Values from experiment

Researchers measured ZrN0.36H0.80 (P-3m1, ZrCH type (anti-CdI2)) and found that its unit cell is a = 3.274 Å, c = 5.529 Å.
When PdP2 (powder, C-centred cell setting (C2/c or Cc)) is measured, the unit cell is a = 6.777 Å, b = 5.856 Å, c = 6.206 Å.
When H2Si2O5 (monoclinic, P2/c) is measured, the unit cell is a = 11.286 Å, b = 9.905 Å, c = 8.377 Å.
When SiO2 (α-cristobalite) is measured, the unit cell is a = 4.972 Å, c = 6.922 Å.
Researchers measured Ag2O (Cu2O type) and found that its unit cell is a = 4.7 Å.
When CsGaBP2O8(OH) (monoclinic) is measured, the unit cell is a = 9.259 Å, b = 8.646 Å, c = 9.615 Å.
When CeAs (Fm-3m, NaCl type) is measured, the unit cell is a = 6.078 Å.
Researchers measured Ni2P (P-62m, Fe2P type, annealed at 700 °C, in Ni-P-Sn multiphase sample) and found that its unit cell is c = 3.386 Å.
Researchers measured KNa4CaMn4Fe10Al(PO4)12(OH)2 (arrojadite) and found that its unit cell is a = 16.526 Å, b = 10.057 Å, c = 24.73 Å.
When Mn3C (orthorhombic) is measured, the unit cell is a = 4.52 Å, b = 5.08 Å, c = 6.73 Å.
Researchers measured SrFe2As2 (I4/mmm, tetragonal, 298 K) and found that its unit cell is a = 3.92 Å, c = 12.36 Å.
Researchers measured NaAlSi3O8 (albite, triclinic, C-centred cell, Na-exchanged Amelia albite, gamma 87.69 deg) and found that its unit cell is a = 8.136 Å, b = 12.784 Å, c = 7.157 Å.